[measured] NH4H2PO4 (at 546 nm, tetragonal, r41, unclamped): Pockels coefficient = 23.76 pm/V
[measured] Ba2NaNb5O15 (at 633 nm, orthorhombic mm2, r42, unclamped (low frequency)): Pockels coefficient = 92 pm/V
[measured] LiNbO3 (r13, 298 K): Pockels coefficient = 8.6 pm/V
[measured] Bi12TiO20 (I23, sillenite, r41): Pockels coefficient = 5.75 pm/V
[measured] BaTiO3 (at 546 nm, tetragonal (4mm), effective r33-(na/nc)^3 r13, unclamped): Pockels coefficient = 108 pm/V
[measured] NH4H2PO4 (at 633 nm, r63, 298 K): Pockels coefficient = 8.5 pm/V
[measured] La3Ga5.5Nb0.5O14 (r11, unclamped, 298 K): Pockels coefficient = -2.62 pm/V
[measured] KNbO3 (r42, low frequency, unclamped): Pockels coefficient = 380 pm/V